Values from experiment

In the laboratory, MnCl2(H2O)4 shows a Curie-Weiss temperature of -1.9 K.